SrPdGe₃ has a forbidden gap of 0 eV. It is a metal. EuPt₄Ge₁₂ is a metallic conductor, and has no forbidden gap.